Experimental results

compound	cohesive energy (experimental) [kcal/mol]
CeS	289
Ge (298 K)	85
Mn (latent heat of sublimation)	68
Al (fcc, enthalpy of atomization)	78
S (sublimation enthalpy to monatomic gas at 298 K, 298 K)	66
Ho	70
Ir (heat of atomization)	165
UB2 (derived from the formation enthalpy)	430
Ag (fcc, heat of sublimation)	68
Au (enthalpy of atomisation at 298 K, 298.15 K)	88
Ru (atomization enthalpy at 298 K, 298 K)	156
ZnS (atomization energy per formula unit)	146
Ca (heat of atomisation at 298 K and 1 atm, 298 K)	42
Ba (Im-3m, bcc, atomization enthalpy at 298 K, 298 K)	42
Mo (Im-3m, bcc, heat of sublimation)	158
Sr (α, heat of sublimation at 25 C, 298 K)	39
Bi (rhombohedral, heat of sublimation)	50
CuCl (four-coordinate structure)	143
Y (298 K)	101
Sc (298 K)	93
Zn (P63/mmc, hcp, enthalpy of atomization, 298 K)	31
CaCl2	291
Sn (I41/amd, white, enthalpy of atomisation at 0 K, 0 K)	72
Po (α (cubic), enthalpy of atomization, 298 K)	34
In (enthalpy of atomisation at 298 K, 298 K)	58
U (atomization enthalpy at 298 K, 298 K)	126
Sr (sublimation enthalpy at 298 K, 298 K)	39
Cs (enthalpy of atomisation at 298 K, 298.15 K)	18
Rb (bcc, sublimation heat at 0 K, 0 K)	20
Ta (heat of formation of gaseous atoms)	187
Pt (enthalpy of formation of gaseous atoms, 298 K)	135
Pd (heat of atomization at 25 C, 298 K)	91